| formula | density [g/cm³], experimental |
|---|---|
| Ba0.98La0.01333TiO3 (powder, tetragonal, X-ray density) | 6.013 |
| NdRhIn (P-62m, Fe2P type) | 9.1 |